compound & method & thermal conductivity [W/(m K)] \\
\hline
GaAs (cubic, 298 K) & experiment & 46 \\
C (diamond, high-pressure synthetic) & experiment & 2000 \\
S (polycrystal, 150 K) & experiment & 0.43 \\
BeO (ceramic, sintered, 3.5% porosity, 873 K) & experiment & 46 \\
U (293 K) & experiment & 29.7 \\
Mo (99.84% pure, 1273 K) & experiment & 98.7 \\
PbSe (6.4e+17 carriers per cm³, n-type, Cu doped, 150 K) & experiment & 3 \\
Al2O3 (ceramic, 99.5% Al2O3, 373 K) & experiment & 25.9 \\
ZrSiO4 (ceramic, zircon, corrected to zero porosity, 1273 K) & experiment & 4.09 \\
GaP (cubic, 298 K) & experiment & 75.2 \\
TiO2 (P42/mnm, rutile, along c, 422 K) & experiment & 7.62 \\
Ho (in the basal plane, 200 K) & experiment & 13 \\
Mo (80 K) & experiment & 207.9 \\
Pb (100 K) & experiment & 39.7 \\
AlN (ceramic, highest of five grades, 298 K) & experiment & 270 \\
SiC (ceramic) & experiment & 270 \\